composition & method & transverse speed of sound [km/s] \\
\hline
Si (quasi-isotropic, 298 K) & experiment & 5.3 \\
NaCl (halite, isotropic polycrystalline average) & experiment & 2.6 \\
CdTe (along [100], 293 K) & experiment & 1.9 \\
H2O (hexagonal, along c, 257 K) & experiment & 1.8 \\
Gd & experiment & 1.7 \\
KPb2Nb5O15 (orthorhombic, Hill average of single-crystal constants, adiabatic, 298 K) & experiment & 2.7 \\
Ti (polycrystal, 293 K) & experiment & 3.1 \\
Li0.5Fe2.5O4 (inverse spinel, 298 K) & experiment & 3.8 \\